Laboratory data

According to lab measurements, NaO2 (Pa-3, II (pyrite), Curie-Weiss fit in phase II) has a Curie-Weiss temperature of 33 K.

In the laboratory, Pr0.38Nd0.36Pb0.26MnO3 (distorted perovskite) shows a Curie-Weiss temperature of 235 K.